## UInPd (P-62m, polycrystal, Fe2P type, spontaneous moment, 4.2 K)
Experimental results
saturation moment per atom: 0.05 μB

## Co2Cr0.6Fe0.4Al (Pm-3m, film, B2, 298 K)
Experimental results
saturation moment per atom: 0.662 μB

## Fe2GaO4 (spinel, slowly cooled)
Experimental results
saturation moment per atom: 0.667 μB

## Fe0.7Ni0.3 (powder, fcc, 5 μm single-crystal particles, 5 K)
Experimental results
saturation moment per atom: 1.16 μB

## Ho (at ~0 K, along b)
Experimental results
saturation moment per atom: 10.34 μB

## Fe (bulk, approximate)
Experimental results
saturation moment per atom: 2.2 μB

## Er (0 K)
Experimental results
saturation moment per atom: 9.1 μB

## Fe2.83N (ε)
Experimental results
saturation moment per atom: 1.12 μB

## Fe0.69Rh0.31 (0 K)
Experimental results
saturation moment per atom: 2.29 μB

## NpOs2 (Laves phase)
Experimental results
saturation moment per atom: 0.13 μB

## CuCr2S4 (Fd-3m, spinel)
Experimental results
saturation moment per atom: 0.71 μB

## Mn2Sb (Cu2Sb type, per Mn atom)
Experimental results
saturation moment per atom: 0.936 μB

## Fe0.03Pd0.97 (disordered fcc, low temperature)
Experimental results
saturation moment per atom: 0.237 μB

## Na2NiCoF7 (weberite type)
Experimental results
saturation moment per atom: 0.082 μB

## BaZnFe17O27 (W-type hexaferrite, 0 K)
Experimental results
saturation moment per atom: 0.667 μB

## Sm3Fe5O12 (Ia-3d, garnet, 0 K)
Experimental results
saturation moment per atom: 0.271 μB

## TiBe1.7Cu0.3 (from spontaneous magnetization)
Experimental results
saturation moment per atom: 0.07 μB

## La0.95Ca0.05MnO3 (R-3c, polycrystal, rhombohedral perovskite, 10 K)
Experimental results
saturation moment per atom: 0.22 μB

## Co (film, fcc, 2 ML film, Cu/Co/Cu(001), 4 K)
Experimental results
saturation moment per atom: 2.1 μB

## La0.9Sr0.1MnO3 (4.2 K)
Experimental results
saturation moment per atom: 0.72 μB

## NdNiAl (Fe2P type, printed per rare-earth atom)
Experimental results
saturation moment per atom: 0.533 μB

## MnCu2Al (Heusler)
Experimental results
saturation moment per atom: 1 μB

## YCo5 (0 K)
Experimental results
saturation moment per atom: 1.32 μB

## NdRu2Si2 (along c, 4.2 K)
Experimental results
saturation moment per atom: 0.56 μB